Zr (Richardson value) was studied experimentally, and its work function equals 4.12 eV. As measured, Rb (polycrystal, preferred literature value) is found to have a work function of 2.2 eV. Pd ((110) face) was studied experimentally, and its work function equals 5.07 eV. Cd (hcp) was studied experimentally, and its work function equals 4.08 eV. As measured, WO3 is found to have a work function of 5.7 eV. LaB6 (Richardson work function) was studied experimentally, and its work function equals 2.7 eV. W (Richardson work function, ribbon surface 6 deg off (311) and 7.5 deg off (211)) was studied experimentally, and its work function equals 4.235 eV. As measured, CaO is found to have a work function of 2.4 eV.